Laboratory data

compound & method & density [g/cm³] \\
\hline
AgInS2 (I-42d, chalcopyrite) & experiment & 4.97 \\
Cu2GeSe3 & experiment & 5.65 \\